- Ca9Y(PO4)7 (R3c, powder, whitlockite-type): unit cell (experimental) a = 10.43 Å, c = 37.33 Å
- NpSe3 (ZrSe3 type, true c possibly doubled): unit cell (experimental) c = 9.53 Å